compound, source, refractive index
"ZnFe4(SO4)6(OH)2(H2O)18 (at 589 nm, zincocopiapite, middle principal value)", measured, 1.554
"CdCr2S4 (Fd-3m, at 633 nm, spinel, 298 K)", measured, 3.57
ZnS (at 514 nm), measured, 2.4
"(NH4)2SO4 (at 589 nm, mascagnite, least principal value, 298 K)", measured, 1.521
"GeSb2Te4 (amorphous, film, at 650 nm)", measured, 4.1
"(NH4)2Pb(SO4)2 (at 589 nm, along c)", measured, 1.642
"NaCaAlF6(H2O) (at 589 nm, pachnolite, greatest principal value)", measured, 1.42
Bi2O3 (at 589 nm), measured, 2.45
"HPb4Cu4Si4O12(HCO3)4(OH)4Cl (I4/m, at 589 nm, ashburtonite, in the basal plane)", measured, 1.786
"Pb2SO5 (at 589 nm, lanarkite, rounded)", measured, 2
"NaNO2 (at 546 nm, mm2, along polar axis X2, middle principal value)", measured, 1.415
"Na0.2Ca0.8Al1.8Si2.2O8 (at 589 nm, low-temperature plagioclase (bytownite), middle principal value)", measured, 1.574